| Material | Forbidden gap (eV) |
|---|---|
| Ag2SrGeS4 | 1.73 |
| Al2Mg3 | 0 |